Experiments find that Si (amorphous, film, undoped a-Si:H, 7.6 at.% H, for H) has an activation energy of diffusion of 1.49 eV.